Measured properties

- Zr0.935Y0.065O1.967 (film, tetragonal, plasma-sprayed porous coating, annealed 100 h at 500 C, approximate mean, 293 to 1273 K): linear thermal expansion coefficient (experimental) 13 10⁻⁶/K